composition & method & bond length [Å] \\
\hline
Fe0.35ZrS2 (shorter of two listed Fe-S distances, for Fe-S) & experiment & 1.99 \\
InN (for In-N) & experiment & 2.15 \\
K2Cu(SeO4)2(H2O)6 (P21/c, Tutton's salt, shortest of three distances, for Cu-O) & experiment & 1.94 \\
(NH4)5Mo2Cl9(H2O) (for Mo-Mo) & experiment & 2.15 \\
U2N2P (P-3m1, Ce2O2S type, for U-N, 300 K) & experiment & 2.29 \\
PdS2 (Pbca, PdS2 type, orthorhombic, for S-S) & experiment & 2.13 \\
Na2CuF4 (shortest bond of Jahn-Teller distorted octahedron, for Cu-F) & experiment & 1.9 \\
W5Si3 (I4/mcm, W5Si3 type, tI32, for W-W) & experiment & 2.485 \\
CuHg2Ti (F-43m, ordered NaTl-type variant, for Cu-Ti) & experiment & 2.67 \\
Cd3(P3O9)2(H2O)10 (P21/c, mean over one 6-coordinate Cd site, for Cd-O) & experiment & 2.27 \\
Sn2S3 (ottemannite, Sn2+ site, shortest distance, for Sn-S) & experiment & 2.644 \\
ZnF2(Pb5(CrO4)3SiO4)2 (P-1, hemihedrite, Zn-O(11), two bonds, for Zn-O) & experiment & 2.17 \\